YMnO3 (Pnma, powder, orthorhombic perovskite, fit above 100 K) by measurement -> Curie-Weiss temperature -4 K
LaMnO3 (O' orthorhombic perovskite, approximate, fitted below the O'-rhombohedral transition) by measurement -> Curie-Weiss temperature 30 K
ErPt2Al3 (Cmmm, YPt2Al3 type) by measurement -> Curie-Weiss temperature 4 K
CeAl3 by measurement -> Curie-Weiss temperature -23 K
BaFe4Sb12 (Im-3, filled skutterudite) by measurement -> Curie-Weiss temperature 31 K
CrSb (hexagonal layer) by measurement -> Curie-Weiss temperature -550 K
MnMo4S5 by measurement -> Curie-Weiss temperature -50 K
Na5Co3F14 (powder) by measurement -> Curie-Weiss temperature -110 K
TbRu2Si2 by measurement -> Curie-Weiss temperature 10 K
CoZnTiO4 (Fd-3m, ceramic, spinel, Curie-Weiss fit 77 to 300 K) by measurement -> Curie-Weiss temperature -5 K
U3Sn5 (polycrystal, Curie-Weiss fit above 180 K) by measurement -> Curie-Weiss temperature -30 K
PrIr2Zn19.5Ga0.5 (Fd-3m, CeCr2Al20 type, Curie-Weiss fit above 20 K, 0.1 T) by measurement -> Curie-Weiss temperature -5.2 K
CrI3 (fit above about 80 K) by measurement -> Curie-Weiss temperature 70 K
DyMn6Sn6 by measurement -> Curie-Weiss temperature 138 K
KMnCl3 (fit between 18 and 300 C) by measurement -> Curie-Weiss temperature -74 K
Er2Mo2O7 (Fd-3m, pyrochlore) by measurement -> Curie-Weiss temperature -12 K
Cu3.69Mg0.31(OH)6Cl2 (Mg-paratacamite, Curie-Weiss fit 200-340 K, randomly oriented crystals) by measurement -> Curie-Weiss temperature -187 K
Ni (Fm-3m, fcc) by measurement -> Curie-Weiss temperature 649 K
YbNiSi3 by measurement -> Curie-Weiss temperature -10 K
CaLaBaCu2.97Fe0.03O7 (Curie-Weiss fit 80-300 K with constant term) by measurement -> Curie-Weiss temperature 13.4 K
K2ReBr6 by measurement -> Curie-Weiss temperature -80 K
FeO (Fm-3m, NaCl type) by measurement -> Curie-Weiss temperature -190 K
Gd0.5Er0.5CrO3 (high-temperature paramagnetic region, 100 Oe) by measurement -> Curie-Weiss temperature -26.59 K
LaMnO3 (O'-orthorhombic, fit below Jahn-Teller transition, 300-500 K) by measurement -> Curie-Weiss temperature 52 K
Ni2MnSn (Fm-3m, L2_1 Heusler) by measurement -> Curie-Weiss temperature 363 K
TmBa2Cu3O6.65 (orthorhombic, as grown in O2) by measurement -> Curie-Weiss temperature -35 K
VCl2 (P-3m1, CdI2 type) by measurement -> Curie-Weiss temperature -437 K
TbPd2Si2 by measurement -> Curie-Weiss temperature -1 K
Fe0.8W0.2O0.6F2.4 (powder, annealed 45 h at 600 C, disordered) by measurement -> Curie-Weiss temperature -440 K
KFe(Fe(CN)6) (soluble Prussian blue, water content not determined, 200 to 300 K) by measurement -> Curie-Weiss temperature 22 K
UGa2 (hexagonal, simple Curie-Weiss fit, along c) by measurement -> Curie-Weiss temperature -148 K
Fe0.8375Co0.1625Cl2 (in the basal plane) by measurement -> Curie-Weiss temperature 9.66 K